In the laboratory, AlN (P63mc, powder, wurtzite, along c, 300 K) shows a linear thermal expansion coefficient of 3.5 10⁻⁶/K. According to lab measurements, CaGeO3 (perovskite, along c, 295 to 520 K) has a linear thermal expansion coefficient of 10 10⁻⁶/K. According to lab measurements, Cd (mean up to 100 C) has a linear thermal expansion coefficient of 30 10⁻⁶/K. In the laboratory, GaSb (12 K) shows a linear thermal expansion coefficient of -0.07 10⁻⁶/K. In the laboratory, UO2 (1200 K) shows a linear thermal expansion coefficient of 12 10⁻⁶/K. In the laboratory, Fe (polycrystal, α, mean of electrolytic and carbonyl iron samples, 273 to 773 K) shows a linear thermal expansion coefficient of 14 10⁻⁶/K. According to lab measurements, Fe72Pt28 (atomically ordered, near Curie temperature (505 K)) has a linear thermal expansion coefficient of -6.8 10⁻⁶/K. According to lab measurements, NbB2 (mean coefficient) has a linear thermal expansion coefficient of 8.2 10⁻⁶/K. In the laboratory, TiO2 (1400 K) shows a linear thermal expansion coefficient of 11 10⁻⁶/K. According to lab measurements, ThC0.76 (disordered B1, disordered, at order-disorder transition, 1020 K) has a linear thermal expansion coefficient of 18 10⁻⁶/K. According to lab measurements, ZrC (273 to 1273 K) has a linear thermal expansion coefficient of 6.7 10⁻⁶/K. In the laboratory, ZrO2 (293 to 1273 K) shows a linear thermal expansion coefficient of 6.6 10⁻⁶/K. In the laboratory, Si (1300 K) shows a linear thermal expansion coefficient of 4.4 10⁻⁶/K. In the laboratory, SiC (ceramic, sintered, typical commercial, 293 to 1273 K) shows a linear thermal expansion coefficient of 4.5 10⁻⁶/K. According to lab measurements, UO2 (293 to 873 K) has a linear thermal expansion coefficient of 9.7 10⁻⁶/K. In the laboratory, Er (along c, 400 K) shows a linear thermal expansion coefficient of 19 10⁻⁶/K. According to lab measurements, GaN (hexagonal, in the basal plane) has a linear thermal expansion coefficient of 5.6 10⁻⁶/K. According to lab measurements, CdS (polycrystal, pressed, 300 K) has a linear thermal expansion coefficient of 4.2 10⁻⁶/K. According to lab measurements, NaAlSi3O8 (albite, mean coefficient) has a linear thermal expansion coefficient of 9 10⁻⁶/K. According to lab measurements, SiO2 (amorphous, mean over range, 293 to 473 K) has a linear thermal expansion coefficient of 0.57 10⁻⁶/K. According to lab measurements, PbTi0.48Zr0.52O3 (along 1, 300 K) has a linear thermal expansion coefficient of 1 10⁻⁶/K. In the laboratory, Lu (polycrystal, polycrystalline average calculated from measured single-crystal expansion, 600 K) shows a linear thermal expansion coefficient of 12 10⁻⁶/K. According to lab measurements, UGaRu (P-62m, Fe2P type, high-temperature region, along c) has a linear thermal expansion coefficient of 11 10⁻⁶/K. In the laboratory, Ga (273 to 303 K) shows a linear thermal expansion coefficient of 18 10⁻⁶/K. According to lab measurements, Al2O3 (along a, 298 to 1273 K) has a linear thermal expansion coefficient of 8 10⁻⁶/K. In the laboratory, S (rhombic, 100 K) shows a linear thermal expansion coefficient of 42 10⁻⁶/K. In the laboratory, ZnS (CVD, multispectral grade, 208 to 473 K) shows a linear thermal expansion coefficient of 6.5 10⁻⁶/K. According to lab measurements, Al0.2Ga0.8PO4 (F-43m, high cristobalite, cubic, above transition at 506 C) has a linear thermal expansion coefficient of 6.4 10⁻⁶/K. According to lab measurements, Al (fcc) has a linear thermal expansion coefficient of 23 10⁻⁶/K. According to lab measurements, Fe (commercial purity, typical value) has a linear thermal expansion coefficient of 12 10⁻⁶/K. According to lab measurements, SiC (ceramic, hot pressed, 98-99% SiC, <0.1% porosity, guideline value, 303 to 1773 K) has a linear thermal expansion coefficient of 4.5 10⁻⁶/K. According to lab measurements, Cu (Fm-3m, fcc, 293 K) has a linear thermal expansion coefficient of 17 10⁻⁶/K.